According to lab measurements, LiCl (for Li) has a vacancy migration energy of 40 kJ/mol.